Measured properties

[lab-measured] Mg (extrapolated to 0 K, calorimetric, 0 K): Debye temperature = 403 K